composition & method & static permittivity \\
\hline
(SrTiO3)0.3(CaMg0.3333Nb0.6667O3)0.7 (ceramic, at 6.8 GHz) & experiment & 46 \\
Si3N4 (ceramic, dense) & experiment & 7.5 \\